Values from experiment

composition & method & Young's modulus [GPa] \\
\hline
Fe (approximate value, 298 K) & experiment & 207 \\
Nb0.386Ti0.614 (Nb-45 wt% Ti alloy, 300 K) & experiment & 82 \\
LaB6 & experiment & 400 \\
ZrO2 (ceramic, typical engineering ceramic) & experiment & 210 \\
Si3N4 (reinforcement fibre) & experiment & 380 \\
MgSiN2 (ceramic) & experiment & 281 \\
V5Si3 (I4/mcm, D8m) & experiment & 257 \\
BeO (ceramic, sintered, density 2.8 g/cm3) & experiment & 294 \\
Si3N4 (ceramic, hot pressed, about 99% dense) & experiment & 314 \\
AlN (ceramic, specific gravity 3.03-3.20) & experiment & 343.23 \\
SiO2 (amorphous, fused silica, 293 K) & experiment & 77.5 \\
AuSn4 (Aea2, orthorhombic) & experiment & 71 \\
Al2O3 (single-crystal fibre, tensile) & experiment & 451 \\
Mo & experiment & 333 \\